Experimental results

Experiments find that Ni (Fm-3m, fcc) has a Curie temperature of 628.3 K.

Experiments find that Ba2FeReO6 has a Curie temperature of 334 K.

Experiment gives EuNiSi3 (I4/mmm, polycrystal, ThCr2Si2 type, transition from antiferromagnetic to ferromagnetic state) a Curie temperature of 35 K.

Experiments find that Eu2Mo2O7 (Fd-3m, pyrochlore) has a Curie temperature of 50 K.